Measured properties

| formula | melting point [°C], measured |
|---|---|
| AuSn (congruent) | 425 |
| CuCl2 | 620 |
| NiTi | 1310 |
| Yb | 820 |
| NiF2 (P42/mnm, rutile) | 1450 |
| InTe (I4/mcm, tetragonal) | 696 |
| Sn (white tin, tetragonal) | 232 |
| PbBr2 | 376 |
| B4C | 2440 |
| Al2O3 (α) | 2070 |
| CaCl2(H2O)4 | 45 |
| CuMg2 | 568 |
| S6(NH)2 (1,5-diimide isomer) | 155 |
| ZnCl2(H2O)3 | 7 |
| Al2O3 (ruby, Cr-doped, 1.6e19 cm-3) | 2040 |
| Na3ScF6 (α, congruent) | 885 |
| Na3ZrF7 | 860 |
| Tb | 1360 |
| InBr3 | 420 |
| CaCl2(H2O)6 (congruent, metastable) | 30 |
| MgO (approximate) | 2820 |
| ZrAl3 (congruent) | 1580 |
| CaCl2 | 767 |
| Y3Al5O12 (garnet) | 1930 |
| H2SeO4 (hexagonal) | 58 |
| Se (grey) | 217 |
| Y2SiO5 | 1980 |
| GeO2 (low-quartz) | 1120 |
| NbSi2 (P6222, CrSi2 type, congruent) | 1940 |
| PtSn4 (incongruent (peritectic)) | 540 |
| PuF6 (orthorhombic) | 51 |
| Tb2PbTe4 (congruent) | 1120 |